GaN (acceptor activation energy, approximate, for Mg) | measured | defect level above the valence band 170 meV
Ge (acceptor, ionization energy, for In) | measured | defect level above the valence band 11.99 meV
Si (acceptor, ground state, for In) | measured | defect level above the valence band 160 meV
Si (for Mn) | measured | defect level above the valence band 330 meV
SiC (P63mc, 6H, acceptor, acceptor density 2e19 cm-3, for Al, 300 to 1300 K) | measured | defect level above the valence band 220 meV
Si (for Fe-B pair) | measured | defect level above the valence band 100 meV
GaN (film, acceptor, Ga site, acceptor concentration 2e19 cm-3, for Mg) | measured | defect level above the valence band 175 meV
GaAs (acceptor, for Mn) | measured | defect level above the valence band 110 meV
Ga0.47In0.53As (film, acceptor, p-type Zn-doped LPE layer, Arrhenius activation energy, for Fe) | measured | defect level above the valence band 150 meV
Ge (acceptor, neutral, ground state, for B) | measured | defect level above the valence band 10.47 meV
ZnSe (acceptor, substitutional on Zn site, for Na) | measured | defect level above the valence band 114 meV
GaAs (hole trap HB1, hole emission activation energy, LPE, for Cr) | measured | defect level above the valence band 780 meV